Values from experiment

formula & method & superconducting temperature [K] \\
\hline
Nb3Sn (Pm-3n, film, A15, before ion irradiation) & experiment & 18.2 \\
La1.91Ba0.09CuO4 (approximate) & experiment & 32 \\